Experimental results

| formula | monoclinic angle β [°], measured |
|---|---|
| SnTa2O6 (thoreaulite) | 91 |
| NaCaAl(PO4)(OH)F2 (viitaniemiite) | 109.36 |
| Sb5O7I (6MA1 (delta)) | 120.1 |
| Ca(UO2)2(SiO3OH)2(H2O)5 (uranophane-α) | 97.27 |